Values from experiment

Q: What zone-centre LO phonon has been measured for SiC (α, wurtzite, E1 (E perpendicular to c))?
A: 970 cm⁻¹.

Task: give the experimental result for CdSe.
Answer: zone-centre LO phonon 211 cm⁻¹

Task: give the experimental result for AlN (wurtzite, A1 (E parallel to c)).
Answer: zone-centre LO phonon 888 cm⁻¹

Q: What zone-centre LO phonon has been measured for ZnO (P63mc, wurtzite, A1, along c, 298 K)?
A: 574 cm⁻¹.

Task: give the experimental result for ZnS.
Answer: zone-centre LO phonon 353 cm⁻¹

Q: What zone-centre LO phonon has been measured for GaP0.977N0.023 (film, GaP-like mode, tensile strained on GaP, 298 K)?
A: 401 cm⁻¹.

Task: give the experimental result for GaN (P63mc, wurtzite, A1).
Answer: zone-centre LO phonon 738 cm⁻¹

Task: give the experimental result for InAs (4.2 K).
Answer: zone-centre LO phonon 243 cm⁻¹

Q: What zone-centre LO phonon has been measured for CoO (rock-salt)?
A: 520 cm⁻¹.

Task: give the experimental result for GaN (P63mc, wurtzite, A1, 298 K).
Answer: zone-centre LO phonon 735 cm⁻¹

Q: What zone-centre LO phonon has been measured for AlN (P63mc, film, wurtzite, A1)?
A: 890.9 cm⁻¹.

Q: What zone-centre LO phonon has been measured for AlN (P63mc, wurtzite, A1, approximate value, along c)?
A: 893 cm⁻¹.